Experimental results

- Cs2SO4 (orthorhombic, 293 K): elastic constant C44 (lab-measured) 13 GPa
- Al (Fm-3m, fcc, 298 K): elastic constant C44 (lab-measured) 28 GPa